Laboratory data

Task: give the experimental result for Co2TiSn.
Answer: saturation moment per atom 0.5 μB

Q: What saturation moment per atom has been measured for SmNi3CoB?
A: 0.07 μB.

Q: What saturation moment per atom has been measured for Fe (lowest temperature)?
A: 2.2 μB.

Task: give the experimental result for Fe3O4 (magnetite, approximate value).
Answer: saturation moment per atom 0.57 μB